{"formula": "Ge (first acceptor level (-/0) of E centre, activation energy for hole emission, not corrected for capture barrier, for As-vacancy pair)", "source": "experimental", "defect level above the valence band [eV]": 0.334}